| compound | superconducting temperature [K], measured |
|---|---|
| In (film, heavily disordered, vapor quenched onto substrate below 6 K) | 4.65 |
| Nb3Os (Pm-3n, A15) | 0.94 |
| Ba2SmCu3O7 | 90 |
| Fe1.02Se (P4/nmm, tetragonal) | 7 |
| Ti0.3Nb0.4498Al0.2502 (annealed 1050 C and water quenched) | 4.05 |
| Bi2Sr2CaCu2O8 (Bi2212, optimally doped with oxygen) | 88 |
| Sr4Sc2O6Ni2P2 | 3.3 |
| RbEuFe4As4 (P4/mmm, 1144 type) | 37 |
| RuSr2Gd1.4Ce0.6Cu2O10 (ceramic, Ru1222, onset, annealed in flowing O2) | 43 |
| Ir2Y (Fd-3m, C15) | 1.09 |
| Cr (film, maximum reported for thin films) | 1.52 |
| RuSr2Gd1.4Ce0.6Cu2O10 (ceramic, Ru1222, onset, annealed in air at 500 C, oxygen deficient) | 35 |